Experimental results

- Fe0.93Al0.07 (3.5 wt% Al): resistivity (experimental) 47 μΩ cm